Laboratory data

[experimental] Pr2(SO4)3(H2O)8 (at 589 nm, monoclinic, middle principal value): refractive index = 1.549
[experimental] LaBGeO5 (at 632.8 nm, undoped, in the basal plane, 296 K): refractive index = 1.8166
[experimental] GaSb (at 4000 nm): refractive index = 3.833
[experimental] CaB3O5OH (at 589 nm, middle principal value): refractive index = 1.637
[experimental] AlP (F-43m, at 520 nm, zincblende): refractive index = 3
[experimental] MgFe2(OH)2(PO4)2(H2O)8 (at 589 nm, greatest principal value): refractive index = 1.67
[experimental] BaB2O4 (at 643.85 nm, β, along c): refractive index = 1.5501
[experimental] ZrSiO4 (at 589 nm, zircon, single representative value): refractive index = 1.95